Measured properties

MgMn2O4 (spinel, listed for 800 °C) was studied experimentally, and its linear thermal expansion coefficient equals 8.7 10⁻⁶/K. As measured, Al2O3 (R-3c, sapphire) is found to have a linear thermal expansion coefficient of 5 10⁻⁶/K. As measured, AlN (ceramic, sintered with Y2O3-CaO additive) is found to have a linear thermal expansion coefficient of 4.3 10⁻⁶/K. GdCrO3 (perovskite, mean, room temperature to 900 C, 298 to 1173 K) was studied experimentally, and its linear thermal expansion coefficient equals 7 10⁻⁶/K.